As50Se50 (amorphous, film, at 632.8 nm, before light exposure) was studied experimentally, and its refractive index equals 2.874. Ce(NO3)3(H2O)4 (at 589 nm, greatest principal value) was studied experimentally, and its refractive index equals 1.601. Ho3Al5O12 (Ia-3d, at 589 nm, garnet) was studied experimentally, and its refractive index equals 1.863. As measured, Ca2Si4Al3GaO16 (at 589 nm, least principal value) is found to have a refractive index of 1.591. As measured, ZnS (at 589.3 nm, birefringent form, in the basal plane) is found to have a refractive index of 2.356. CaCO3 (at 3324 nm, along c) was studied experimentally, and its refractive index equals 1.4739. As measured, CuFeOAsO4 (at 589 nm, middle principal value) is found to have a refractive index of 1.865. As measured, Na3Sr(PO4)(CO3) (P21, at 589 nm, crawfordite, least principal value) is found to have a refractive index of 1.52.